Laboratory data

BN (P63mc, w-BN (wurtzitic), derived from measured w-BN to h-BN transformation enthalpy, 298 K) by measurement -> formation enthalpy -262 kJ/mol
Ce(SO4)2 by measurement -> formation enthalpy -2350 kJ/mol